Experimental results

formula, source, unit cell
"Th2Al (I4/mcm, 83 K)", lab-measured, "a = 7.608 Å, c = 5.839 Å"
"VSi2 (P6222, C40)", lab-measured, "a = 4.572 Å, c = 6.373 Å"
"ZrO2 (P42/nmc, powder, tetragonal, in oxidized Zr(Cr0.4Fe0.6)2 powder, 298 K)", lab-measured, "a = 3.601 Å, c = 5.174 Å"
"TiBr3 (α, 298 K)", lab-measured, "a = 6.47 Å, c = 18.65 Å"
K2Hg3Ge2S8 (orthorhombic), lab-measured, c = 8.328 Å
"Pd25Ge9 (P3, marathonite, trigonal)", lab-measured, "a = 7.391 Å, c = 10.477 Å"
"Pb2Hf1.5Te0.5O6.5 (Fd-3m, pyrochlore)", lab-measured, a = 10.707 Å
"Li0.86Mn1.99O4 (Fd-3m, spinel, Mn-site vacancies)", lab-measured, a = 8.258 Å
"Fe2F5(H2O)7 (triclinic, 298 K)", lab-measured, "a = 6.582 Å, b = 8.988 Å, c = 10.542 Å"
"NiFeGe (MnGeNi type, hexagonal)", lab-measured, "a = 4.016 Å, c = 5.082 Å"
"KMgF3 (Pm-3m, cubic perovskite)", lab-measured, a = 3.989 Å
Mg2Ni (hexagonal Ca), lab-measured, "a = 5.19 Å, c = 13.22 Å"
KB5O8(H2O)4 (orthorhombic), lab-measured, "a = 11.065 Å, b = 11.171 Å, c = 9.054 Å"
"NdFe9.5Mo2.5 (I4/mmm, ThMn12 type)", lab-measured, "a = 8.612 Å, c = 4.809 Å"
"Mo6Se6 (M2Mo6X6 type, hexagonal)", lab-measured, "a = 8.35 Å, c = 4.44 Å"
"RbH2AsO4 (tetragonal, 298 K)", lab-measured, "a = 7.793 Å, c = 7.467 Å"
TiCu2 (VAu2 type), lab-measured, a = 4.363 Å
"Li8PtO6 (R-3, Li8SnO6 type)", lab-measured, "a = 5.415 Å, c = 15.014 Å"
Mo2C (hcp), lab-measured, a = 3 Å
"Gd0.5Er0.5Cr0.7Mn0.3O3 (ceramic, orthorhombic perovskite, 298 K)", lab-measured, "a = 5.583 Å, b = 7.538 Å, c = 5.277 Å"
"NiPt (P4/mmm, L1_0)", lab-measured, "a = 3.82 Å, c = 3.58 Å"
"Ba (Im-3m, bcc, not marked as room temperature, probably low temperature)", lab-measured, a = 5 Å
Zn2GeO4 (undoped), lab-measured, "a = 14.233 Å, c = 9.526 Å"
"KLa(WO4)2 (I41/a, scheelite)", lab-measured, "a = 5.42 Å, c = 12.08 Å"
Os0.9Pt0.1 (hP2), lab-measured, "a = 2.736 Å, c = 4.325 Å"
Rb2Se(S2O3)2(H2O)1.5 (orthorhombic), lab-measured, "a = 20.84 Å, b = 9.23 Å, c = 12.48 Å"
Ho0.8Gd0.2Al2, lab-measured, a = 7.82 Å
"Pb10Ge3Cr3O24F2 (P63/m, powder, apatite, nominal composition)", lab-measured, c = 7.49 Å
"InN (F-43m, film, zincblende)", lab-measured, a = 4.986 Å
"KClO3 (orthorhombic high-temperature, 553 K)", lab-measured, "a = 4.74 Å, b = 5.64 Å, c = 13.8 Å"
"Pb2La8(SiO4)6O2 (P63/m, apatite)", lab-measured, "a = 9.71 Å, c = 7.2 Å"
"LiTmO2 (I41/amd, tetragonal, α-LiFeO2 type)", lab-measured, "a = 4.405 Å, c = 10.15 Å"